| compound | linear thermal expansion coefficient [10⁻⁶/K], measured |
|---|---|
| NaI (Tl-doped scintillator) | 47 |